| Crystal | Band gap (eV) |
|---|---|
| Hg₂GeSe₄ | 1.17 |
| Hg₂Cl₂ | 3.5 |